| formula | bond length [Å], measured |
|---|---|
| SiO2 (α-quartz, longer pair of the four Si-O bonds, for Si-O) | 1.6 |
| La0.5Ca0.5Mn0.8Cu0.2O3 (Pnma, powder, orthorhombic perovskite, mean of six octahedral bonds, nominal composition, for Mn-O, 300 K) | 2 |
| Cs8Mo30Se32 (R-3, within Mo(2) triangle, for Mo-Mo) | 2.7 |
| Cd0.74Zn1.76Fe(P2O7)2 (C2221, mean of four, P3 site, for P-O) | 1.5 |
| NaAlSi3O8 (low albite, mean over T1O tetrahedron, Amelia, for Al-O) | 1.7 |
| P4N4Cl8 (P42/n, T form, tetragonal, cyclic tetramer, molecular crystal, for P-Cl) | 2 |
| Ba3Al3P5 (R-3c, Al1-P1 bond, shorter of two, for Al-P) | 2.4 |
| Mn7(SiO4)3(OH)2 (P21/c, leucophoenicite, shortest at fully occupied Si(2) site, for Si-O) | 1.6 |
| KZnF3 (perovskite, for K-F) | 2.9 |
| TiS3 (P21/m, ZrSe3 type, variant B, intrachain chalcogen pair, for S-S) | 2 |
| Sc6I11C2 (P-1, to apical Sc atoms, for Sc-C) | 2.1 |
| Am (α, La type, for Am-Am, 293 K) | 3.5 |